Values from experiment

composition, source, Young's modulus [GPa]
"BeO (ceramic, 298 K)", experimental, 380
"SiO2 (amorphous, vitreous)", experimental, 72
"Fe (bcc, minimum over crystal directions, along [100])", experimental, 125
Zn (hcp), experimental, 94
"SiC (dense, 298 K)", experimental, 470
Mo, experimental, 343
Dy, experimental, 63
"Al6Si2O13 (ceramic, mullite, sample density 2.77 g/cm3, not fully dense, 1073 K)", experimental, 102
"Au (film, free-standing film, 0.8 um thick)", experimental, 82
Si3N4 (whiskers), experimental, 379
"Ta2N (film, as-sputtered, less dense than annealed film, on sapphire)", experimental, 350
Tm, experimental, 76
"Al2O3 (R-3c, ceramic, corundum, 99.9% pure, 1-6 um grains)", experimental, 366
"PbTe (polycrystal, n-type, hot-extruded)", experimental, 59
Al2O3 (hexagonal), experimental, 350
"SiO2 (amorphous, silica glass, labelled quartz)", experimental, 73